Values from experiment

Q: What linear thermal expansion coefficient has been measured for Al2O3 (ceramic, 99.6% pure, 3.88 g/cm3, 298 to 1273 K)?
A: 8.3 10⁻⁶/K.

Q: What linear thermal expansion coefficient has been measured for Np (averaged over directions, 700 K)?
A: 42.7 10⁻⁶/K.

Q: What linear thermal expansion coefficient has been measured for Cu?
A: 16.6 10⁻⁶/K.

Q: What linear thermal expansion coefficient has been measured for MgF2 (in the basal plane)?
A: 8.9 10⁻⁶/K.

Task: give the experimental result for Fe0.705Co0.29Mn0.005 (well-annealed alloy, provisional values, 1100 K).
Answer: linear thermal expansion coefficient 14.2 10⁻⁶/K

Task: give the experimental result for U (α, along a, 150 K).
Answer: linear thermal expansion coefficient 22 10⁻⁶/K

Task: give the experimental result for B4C (mean from room temperature to an upper limit within 100-390 C).
Answer: linear thermal expansion coefficient 3 10⁻⁶/K

Task: give the experimental result for La (20 K).
Answer: linear thermal expansion coefficient -0.89 10⁻⁶/K

Task: give the experimental result for SiO2 (low quartz, along c, 273 to 393 K).
Answer: linear thermal expansion coefficient 8.7 10⁻⁶/K

Q: What linear thermal expansion coefficient has been measured for ZrC0.97 (Fm-3m, B1, 298 K)?
A: 6.7 10⁻⁶/K.

Q: What linear thermal expansion coefficient has been measured for ThO2 (Fm-3m, fluorite, 293 to 1273 K)?
A: 10 10⁻⁶/K.

Task: give the experimental result for NaAlSi3O8 (low albite, along a, 300 K).
Answer: linear thermal expansion coefficient 11.7 10⁻⁶/K